## MgAl2O4 (ceramic, 1273 K)
Experimental results
thermal conductivity: 6 W/(m K)

## Ti (800 K)
Experimental results
thermal conductivity: 20 W/(m K)

## ZnO (precipitation synthesis, 973 K)
Experimental results
thermal conductivity: 8 W/(m K)

## Pt (bulk)
Experimental results
thermal conductivity: 72 W/(m K)